compound, source, electron mobility [cm²/(V s)]
"ZnO (film, 1.5e+19 carriers per cm³, n-type, Li-implanted at 50 keV, annealed at 650 C, Hall, 298 K)", experimental, 21
"ZnO (film, 7.2e+19 carriers per cm³, undoped, PLD at 20 Pa O2, as-deposited)", experimental, 26.43
"In0.53Ga0.47As (film, 1.4e+15 carriers per cm³, epitaxial layer on InP, 300 K)", experimental, 6600
"CdSe (P63mc, wurtzite, purest samples, 298 K)", experimental, 650